Laboratory data

GaP (donor, Ga site, optical, for Si) | experimental | defect level below the conduction band 85 meV
CuInS2 (film, donor, p-type film, for S vacancy) | experimental | defect level below the conduction band 43 meV
Ge (substitutional donor, +/0, for P) | experimental | defect level below the conduction band 13 meV
Ge (donor, ground state (lowest 1S level), for Sb) | experimental | defect level below the conduction band 10 meV
Al0.3Ga0.7As (film, shallower oxygen-related electron trap, apparent emission activation energy, for O) | experimental | defect level below the conduction band 250 meV
Si (donor ground state, for Li) | experimental | defect level below the conduction band 33 meV
GaP (-/0 charge transition, for P vacancy) | experimental | defect level below the conduction band 250 meV
ZnO (donor, for In) | experimental | defect level below the conduction band 63 meV
Si (double donor, singly ionised state D+ (+/++), substitutional, for S) | experimental | defect level below the conduction band 612 meV
ZnO (donor, thermal activation energy, for Zn interstitial) | experimental | defect level below the conduction band 46 meV
Si (interstitial double donor, second ionization (+/2+), for Mg) | experimental | defect level below the conduction band 256 meV
ZnSe (shallow donor, Zn site, 1s ground state, for Ga) | experimental | defect level below the conduction band 28 meV
Si (double donor, singly ionized state (+/2+), ground state, for oxygen thermal donor TDD7) | experimental | defect level below the conduction band 124 meV
Si (donor, excited state 2p±, for P) | experimental | defect level below the conduction band 6.4 meV
Si (double donor, neutral S0 state (two bound electrons), for S) | experimental | defect level below the conduction band 302 meV
GaAs (shallow donor, approximate value, for Sn) | experimental | defect level below the conduction band 5.8 meV
Si (donor, Nd 4.3e13 cm-3, for P) | experimental | defect level below the conduction band 45 meV
Si (donor, for As) | experimental | defect level below the conduction band 54 meV
CdS (donor, S site, for Br) | experimental | defect level below the conduction band 32 meV
Si (donor ground state, for P) | experimental | defect level below the conduction band 45 meV
Ge (donor, valley-orbit split 1s(T2) state, not ground state, for As) | experimental | defect level below the conduction band 10 meV
SiC (P63mc, 6H, donor, hexagonal site, for N) | experimental | defect level below the conduction band 81 meV
C (Fd-3m, film, diamond, donor, thermal activation energy of electron concentration, approximate, for P) | experimental | defect level below the conduction band 600 meV
GaN (film, donor, thermal activation energy at donor concentration 2.3e17 cm-3, for Si) | experimental | defect level below the conduction band 14 meV